Reported measurements

Q: What resistivity has been measured for TiN (film, low value reached in films)?
A: 30 μΩ cm.

Task: give the experimental result for NbN (cubic).
Answer: resistivity 78 μΩ cm

Task: give the experimental result for Nd (P63/mmc, polycrystal, α, double hexagonal close-packed, 298 K).
Answer: resistivity 64.3 μΩ cm

Q: What resistivity has been measured for U (Im-3m, gamma, 1100 K)?
A: 54 μΩ cm.